Measured properties

composition, source, Debye temperature [K]
"Au (fcc, approximate, temperature dependent)", measured, 170
"Pb (from specific heat between 1/3 and 2/3 of theta, calorimetric)", measured, 88
"Ba8Ni3.8Si42.2 (type-I clathrate, calorimetric)", measured, 431
"Al55Li35.8Cu9.2 (icosahedral quasicrystal, elastic)", measured, 490
"AgBr (Debye fit near T = 0.3 theta, calorimetric)", measured, 140
"Br2 (solid, from low-temperature heat capacity, calorimetric)", measured, 86
InAs (cubic), measured, 251
"Hf2Rh (as-cast, calorimetric)", measured, 176
"ZnSe (T to 0 limit, from fit to heat capacity data, calorimetric)", measured, 270
Os (0 K), measured, 500
Ti (calorimetric), measured, 426
"Ba8Ni3.3Si42.7 (Pm-3n, clathrate type-I, resistivity)", measured, 560